Laboratory data

SiO2 (amorphous, film, PSG source in N2, P below 1e19 cm-3, for P) | lab-measured | diffusion prefactor D0 0.19 cm²/s